Researchers measured Zn (from cV/beta extrapolated to 0 K) and found that its Grüneisen parameter is 1.9.
When NaCl is measured, the Grüneisen parameter is 1.5.